Values from experiment

In the laboratory, Ni ((110) face, zero-coverage limit of linear fit, molecular chemisorption, for N2) shows a heat of adsorption of 40 kJ/mol.

In the laboratory, W (approximate average over crystal planes, for CO) shows a heat of adsorption of 300 kJ/mol.

According to lab measurements, Fe ((100) face, for N2) has a heat of adsorption of 31.5 kJ/mol.

According to lab measurements, W (initial heat of chemisorption, for C2H4) has a heat of adsorption of 426.5 kJ/mol.

According to lab measurements, Ti (polycrystal, low coverage, for CO, 298 K) has a heat of adsorption of 640 kJ/mol.

In the laboratory, Ag ((111) face, molecular physisorption, for H2) shows a heat of adsorption of 2.6 kJ/mol.

According to lab measurements, Pd ((111) face, initial heat at low coverage, for CO, 300 K) has a heat of adsorption of 149 kJ/mol.

In the laboratory, W (chemisorption, for N2) shows a heat of adsorption of 355.3 kJ/mol.

In the laboratory, Fe (polycrystal, low coverage, for CO, 298 K) shows a heat of adsorption of 192 kJ/mol.

According to lab measurements, W ((211) face, single W adatom binding energy, derived from desorption field, for W) has a heat of adsorption of 680 kJ/mol.

According to lab measurements, C (graphite, benzene, from gas phase, for C6H6) has a heat of adsorption of 43 kJ/mol.

According to lab measurements, Pt (dissociative adsorption, for O2) has a heat of adsorption of 280 kJ/mol.

According to lab measurements, KCl ((100) face, for Ar) has a heat of adsorption of 8.71 kJ/mol.

According to lab measurements, Rh (initial heat of chemisorption, for C2H4) has a heat of adsorption of 209.1 kJ/mol.

In the laboratory, Ta (dissociative, zero-coverage limit, for H2) shows a heat of adsorption of 188 kJ/mol.

In the laboratory, Ni ((100) face, desorption activation energy, beta2 state, for H2) shows a heat of adsorption of 96 kJ/mol.

In the laboratory, W ((111) face, desorption activation energy, beta4 state, second order, most strongly bound state, for H2) shows a heat of adsorption of 155 kJ/mol.

According to lab measurements, C (graphite, monolayer binding energy on HOPG, for SF6) has a heat of adsorption of 28 kJ/mol.

In the laboratory, W (chemisorption, for N2) shows a heat of adsorption of 357 kJ/mol.

In the laboratory, Pd ((100) face, for O2) shows a heat of adsorption of 251 kJ/mol.

According to lab measurements, Mo (polycrystal, zero coverage limit, for O2, 298 K) has a heat of adsorption of 755 kJ/mol.

In the laboratory, Pd ((100) face, terrace sites, vicinal 3.7 deg, <430> steps, zero coverage limit, for Xe) shows a heat of adsorption of 36.4 kJ/mol.

In the laboratory, Ti (given as desorption energy, for O2) shows a heat of adsorption of 1040 kJ/mol.

In the laboratory, Au (for CO, 298 K) shows a heat of adsorption of 41.8 kJ/mol.

In the laboratory, MgO (film, (100) face, initial heat, Cu atoms forming small 2-D clusters, for Cu, 298 K) shows a heat of adsorption of 240 kJ/mol.

In the laboratory, CuCl ((111) face, for CO) shows a heat of adsorption of 96.1 kJ/mol.

In the laboratory, W ((211) face, single W adatom binding energy, derived from desorption field, for W) shows a heat of adsorption of 670 kJ/mol.

According to lab measurements, Ni ((111) face, desorption energy, beta2 state, for H) has a heat of adsorption of 48 kJ/mol.

According to lab measurements, MgO (for Kr) has a heat of adsorption of 11.7 kJ/mol.

In the laboratory, C (graphite, desorption energy, coverage below 0.1, for H2, 90 to 140 K) shows a heat of adsorption of 5.4 kJ/mol.

According to lab measurements, W (polycrystal, zero coverage limit, for C2H4, 298 K) has a heat of adsorption of 420 kJ/mol.

According to lab measurements, Fe (film, initial heat, condensed metal film, for C2H4) has a heat of adsorption of 272 kJ/mol.